According to lab measurements, Ga (orthorhombic, along a, 273.15 K) has a resistivity of 15.4 μΩ cm.

In the laboratory, Tm shows a resistivity of 72 μΩ cm.

According to lab measurements, Ag (1000 K) has a resistivity of 6.27 μΩ cm.

In the laboratory, Zr (commercially pure, grade 702, 298 K) shows a resistivity of 39.7 μΩ cm.

In the laboratory, Fe (electrical conductivity, near room temperature, 298 K) shows a resistivity of 9.71 μΩ cm.

According to lab measurements, Zr (residual resistivity subtracted, 295 K) has a resistivity of 42.4 μΩ cm.

According to lab measurements, Ag (77 K) has a resistivity of 0.27 μΩ cm.

In the laboratory, Fe0.5124Ni0.4876 (400 K) shows a resistivity of 43.7 μΩ cm.

In the laboratory, Cu0.256Au0.744 (10 wt% Cu, 293 K) shows a resistivity of 10.86 μΩ cm.

According to lab measurements, Zn (in the basal plane, 273 K) has a resistivity of 5.8 μΩ cm.

According to lab measurements, Au (fcc, 273 K) has a resistivity of 2.06 μΩ cm.

In the laboratory, (NbSe4)10I3 (P4/mcc, tetragonal, along needle (chain) axis, above Peierls transition at 285 K, along c, 298 K) shows a resistivity of 15000 μΩ cm.

In the laboratory, Sc (hexagonal close packed, 293 K) shows a resistivity of 61 μΩ cm.

In the laboratory, Bi (conductivity, pure, 214.6 K) shows a resistivity of 83.54 μΩ cm.

In the laboratory, Cu (bonding wire) shows a resistivity of 1.7 μΩ cm.

In the laboratory, SrCrO3 (film, conductivity, x = 1 end member of Sr-doped LaCrO3) shows a resistivity of 1390 μΩ cm.

According to lab measurements, Ti (ideal, residual resistivity subtracted, 160 K) has a resistivity of 18.5 μΩ cm.

According to lab measurements, Cr (conductivity, phonon-limited (ideal) part, 300 K) has a resistivity of 12.8 μΩ cm.

In the laboratory, Bi2.14Sr1.77Ca0.92Cu2O8 (Tc 93 K, along b, 125 K) shows a resistivity of 200 μΩ cm.

In the laboratory, Zn (electrical conductivity, 300 K) shows a resistivity of 5.88 μΩ cm.

According to lab measurements, MoSi2 (I4/mmm, tetragonal, MoSi2 type, along [110], 298 K) has a resistivity of 16.9 μΩ cm.

In the laboratory, Cu0.53Pd0.47 shows a resistivity of 35 μΩ cm.

According to lab measurements, YBa2Cu3O6.95 (optimally doped, in the basal plane, 300 K) has a resistivity of 290 μΩ cm.

In the laboratory, Cd (P63/mmc, hcp) shows a resistivity of 7.6 μΩ cm.